Measured properties

In the laboratory, Zn (3d5/2, relative to Fermi level, for Zn) shows a core-level binding energy of 10.1 eV. In the laboratory, TeBr4 (3d5/2, for Te) shows a core-level binding energy of 576.7 eV. According to lab measurements, Pr (3p3/2, for Pr) has a core-level binding energy of 1243 eV. In the laboratory, Mg2Cu (2s, relative to Fermi level, for Mg) shows a core-level binding energy of 88.8 eV.